Reported measurements

## Zr0.83Ce0.17O2 (P42/nmc, ceramic, tetragonal, X-ray density, 298 K)
Lab-measured results
density: 6260 kg/m³

## (ZrO2)0.96(Y2O3)0.04 (P42/nmc, tetragonal, 298 K)
Lab-measured results
density: 6050 kg/m³

## Mo2B (I4/mcm, CuAl2 type)
Lab-measured results
density: 9260 kg/m³

## AlP (F-43m, sphalerite)
Lab-measured results
density: 2420 kg/m³

## Mn (cubic, 298 K)
Lab-measured results
density: 7470 kg/m³

## Cu0.8897Al0.1103
Lab-measured results
density: 8370 kg/m³

## Na5Fe3F14 (high-temperature phase)
Lab-measured results
density: 3260 kg/m³

## Sm2O3 (C2/m, monoclinic)
Lab-measured results
density: 7680 kg/m³